Laboratory data

- U (polycrystal, for U, 1073 to 1313 K): diffusion prefactor D0 (experimental) 0.0018 cm²/s
- KCl (for Na, 843 to 1023 K): diffusion prefactor D0 (experimental) 2.2 cm²/s
- Sn (β, tetragonal, for Sn, in the basal plane): diffusion prefactor D0 (experimental) 1.4 cm²/s
- SiO2 (amorphous, film, thermal oxide, Cu ion drift under 1 MV/cm field, for Cu, 423 to 573 K): diffusion prefactor D0 (experimental) 2.5e-08 cm²/s
- Zr (polycrystal, α, for Zr, 923 to 1098 K): diffusion prefactor D0 (experimental) 0.059 cm²/s
- Ge (for Ge): diffusion prefactor D0 (experimental) 6.2 cm²/s
- NiCr2O4 (for Cr): diffusion prefactor D0 (experimental) 0.74 cm²/s
- Ti (polycrystal, α, very low N content, for N, 723 to 973 K): diffusion prefactor D0 (experimental) 0.21 cm²/s
- Ag (for Cd, 865 to 1210 K): diffusion prefactor D0 (experimental) 0.441 cm²/s
- Ag0.7Zn0.3 (polycrystal, for Zn, 773 to 973 K): diffusion prefactor D0 (experimental) 0.46 cm²/s
- Ni (0.12-0.17 at.% C, for C, 973 to 1573 K): diffusion prefactor D0 (experimental) 2.48 cm²/s
- Cu (interdiffusion, dilute limit, for Si, 998 to 1173 K): diffusion prefactor D0 (experimental) 0.21 cm²/s
- Pt (Fm-3m, fcc, first term of two-exponential fit, for Pt, 773 to 1998 K): diffusion prefactor D0 (experimental) 0.034 cm²/s
- Si (effective, inferred from H interaction with O, for H, 498 to 623 K): diffusion prefactor D0 (experimental) 170 cm²/s
- Al (for Cu, 706 to 925 K): diffusion prefactor D0 (experimental) 0.647 cm²/s
- U (Im-3m, γ (bcc), least-squares fit to several data sets, for U): diffusion prefactor D0 (experimental) 0.00112 cm²/s
- Zr0.9865Fe0.0135 (polycrystal, for Zr, 1218 to 1518 K): diffusion prefactor D0 (experimental) 0.00208 cm²/s
- Fe (Fm-3m, gamma, chemical diffusion, 0-0.7 at% Ti, for Ti, 1348 to 1498 K): diffusion prefactor D0 (experimental) 0.15 cm²/s
- Al (Fm-3m, fcc, for Mg): diffusion prefactor D0 (experimental) 1.2 cm²/s
- Zr (polycrystal, β, for Mo, 1173 to 1473 K): diffusion prefactor D0 (experimental) 0.0363 cm²/s
- NiO (Fm-3m, rock salt, for Ni): diffusion prefactor D0 (experimental) 0.048 cm²/s
- Yb (polycrystal, γ, for Yb, 998 to 1083 K): diffusion prefactor D0 (experimental) 0.12 cm²/s
- Si (for Sb): diffusion prefactor D0 (experimental) 10 cm²/s
- Si (interstitial Fe+, intrinsic Si, for Fe, 273 to 1343 K): diffusion prefactor D0 (experimental) 0.0011 cm²/s